formula, source, standard entropy [J/(mol K)]
Zn2TiO4 (298 K), measured, 148.2
ZnBr2 (298 K), measured, 139
"MgO (periclase, 298 K)", measured, 26.5
ZnS (298 K), measured, 59
WO2.72 (298 K), measured, 68.66
Ca4Al2Fe2O10 (298 K), measured, 326
"Cu2S (α, 298 K)", measured, 120.75
MoS2 (298.15 K), measured, 63.18
KAl(SO4)2(H2O)3 (298.15 K), measured, 314
"CuI (marshite, 298 K)", measured, 96.6
Li (300 K), measured, 29.25
La2W2O9, measured, 255
AgGaTe2 (298 K), measured, 186.8
Cu (298 K), measured, 33
CaCl2 (orthorhombic), measured, 114
K2PtCl6 (cubic), measured, 334